Laboratory data

formula, source, linear thermal expansion coefficient [10⁻⁶/K]
"Be (along a, 293 K)", experimental, 12.3
"SrCl2 (constant term of fitted polynomial, slightly extrapolated to 0 °C, 273 K)", experimental, 20.8